{"formula": "CoFeF5(H2O)7 (Fe3+ in FeF5(OH2) octahedra, for Fe, 297 K)", "source": "experimental", "quadrupole splitting [mm/s]": 0.589}
{"formula": "FeAsO4 (powder, for Fe, 298 K)", "source": "experimental", "quadrupole splitting [mm/s]": 0.67}
{"formula": "FeCO3 (just above magnetic transition temperature, for Fe)", "source": "experimental", "quadrupole splitting [mm/s]": 2.1}
{"formula": "YBa2(Cu0.985Fe0.015)3O7 (123, doublet 2, 25% area; oxygen content 7-δ, for Fe, 298 K)", "source": "experimental", "quadrupole splitting [mm/s]": 1.93}
{"formula": "Fe3(SO4)4(H2O)14 (roemerite, ferric site, 47% of Fe, for Fe)", "source": "experimental", "quadrupole splitting [mm/s]": 0.37}
{"formula": "Fe9O3(Si6O17)(OH)5 (P21/c, deerite, Fe2+, inner doublet; natural sample, minor Mg, Al, for Fe, 375 K)", "source": "experimental", "quadrupole splitting [mm/s]": 2.35}
{"formula": "NaFe9Mn3Si12O31(OH)13 (howieite, site B, octahedral Fe3+, for Fe, 298 K)", "source": "experimental", "quadrupole splitting [mm/s]": 0.59}
{"formula": "Te81.7Ga13.3Sn5.0 (amorphous, mean of fitted distribution, octahedral Sn site, rapidly quenched, for Sn, 77 K)", "source": "experimental", "quadrupole splitting [mm/s]": 0.67}